Reported measurements

LiH by measurement -> electronic permittivity 3.6
CuI (zincblende) by measurement -> electronic permittivity 5.5
Na0.95Ca0.05Al1.05Si2.95O8 (albite, at optical frequencies) by measurement -> electronic permittivity 2.4
LiCl (4 K) by measurement -> electronic permittivity 2.8
InP (amorphous, film, annealed, optical data extrapolated to zero energy) by measurement -> electronic permittivity 11
KI by measurement -> electronic permittivity 2.6
SnO2 (P42/mnm, rutile, along c) by measurement -> electronic permittivity 4.2
CaTiO3 (square of refractive index) by measurement -> electronic permittivity 6
Ga2S3 (γ, 298 K) by measurement -> electronic permittivity 5.8
SiO2 (α-quartz, in the basal plane) by measurement -> electronic permittivity 2.4
ZnS by measurement -> electronic permittivity 5.2
CuInSe2 (I-42d, chalcopyrite) by measurement -> electronic permittivity 9
Sb2Se3 (Sb2S3 type, along c, 300 K) by measurement -> electronic permittivity 15
GaAs (300 K) by measurement -> electronic permittivity 10
GaP (F-43m, zincblende) by measurement -> electronic permittivity 9
Bi2Se3 (free-carrier (Drude) part separated, in the basal plane, 298 K) by measurement -> electronic permittivity 29